Measured properties

- ZnTe: exciton binding energy (experimental) 13 meV
- C (Fd-3m, diamond): exciton binding energy (experimental) 80.5 meV